{"formula": "KBr", "source": "measured", "Schottky defect formation energy [eV]": 2.37}
{"formula": "RbCl", "source": "measured", "Schottky defect formation energy [eV]": 2.5}
{"formula": "KCl (enthalpy at elevated temperatures)", "source": "measured", "Schottky defect formation energy [eV]": 2.5}
{"formula": "NaCl", "source": "measured", "Schottky defect formation energy [eV]": 2.28}
{"formula": "KCl", "source": "measured", "Schottky defect formation energy [eV]": 2.22}
{"formula": "LiF (Fm-3m, rocksalt)", "source": "measured", "Schottky defect formation energy [eV]": 2.42}
{"formula": "LiF (per vacancy pair)", "source": "measured", "Schottky defect formation energy [eV]": 2.68}
{"formula": "NaCl", "source": "measured", "Schottky defect formation energy [eV]": 2.41}
{"formula": "CsI", "source": "measured", "Schottky defect formation energy [eV]": 1.828}
{"formula": "LiH (513 to 903 K)", "source": "measured", "Schottky defect formation energy [eV]": 2.38}
{"formula": "LiF (733 to 1113 K)", "source": "measured", "Schottky defect formation energy [eV]": 2.68}
{"formula": "NaCl (Fm-3m, rocksalt, approximate value)", "source": "measured", "Schottky defect formation energy [eV]": 2.3}